Measured properties

According to lab measurements, B4C (ceramic, density 2.51 g/cm3) has a transverse speed of sound of 8.74 km/s.

According to lab measurements, ZnSe (low temperature, along [100]) has a transverse speed of sound of 2.67 km/s.

According to lab measurements, Hg2Cl2 (along [110]) has a transverse speed of sound of 0.347 km/s.

According to lab measurements, Al2O3 (R-3c, polycrystal, α-corundum structure, bulk density 3.987 g/cm3) has a transverse speed of sound of 6.35 km/s.